Experimental results

When CaCO3 (calcite, isotropic polycrystal average) is measured, the transverse speed of sound is 3.4 km/s. Researchers measured Y3Al5O12 (along [100]) and found that its transverse speed of sound is 5 km/s. Researchers measured Mg2SiO4 (forsterite, displacement along [100], along [001]) and found that its transverse speed of sound is 5 km/s. Researchers measured NH4H2PO4 (along [100]) and found that its transverse speed of sound is 1.8 km/s. Researchers measured Mg0.8Fe0.2SiO3 (bronzite, displacement along [100], along [001]) and found that its transverse speed of sound is 4.7 km/s. Researchers measured MgGeO3 (R-3, polycrystal, ilmenite structure) and found that its transverse speed of sound is 4.2 km/s. When SmAlO3 (polycrystal, perovskite structure) is measured, the transverse speed of sound is 3.9 km/s. When Na2Al2Si3O10(H2O)2 (natrolite, displacement along [100], along [010]) is measured, the transverse speed of sound is 4.1 km/s. Researchers measured Mg0.85Fe0.15SiO3 (orthopyroxene, displacement along [010], along [001]) and found that its transverse speed of sound is 5 km/s. When Y3Al5O12 (Ia-3d, garnet, polarised along [1-10], along [110]) is measured, the transverse speed of sound is 4.9 km/s. When BaSO4 (Pnma, barite) is measured, the transverse speed of sound is 2.2 km/s. When Mg0.75Fe0.36Al1.90O4 (Fd-3m, spinel, displacement along [001], along [110]) is measured, the transverse speed of sound is 6.1 km/s. When RbCl (Fm-3m, polycrystal, NaCl structure, derived from elastic constants and density, VRH average) is measured, the transverse speed of sound is 1.7 km/s.